Laboratory data

formula, source, Curie temperature [°C]
"Mg0.075Ti0.51Fe2.415O4 (Fd-3m, spinel, natural crystal)", experimental, 125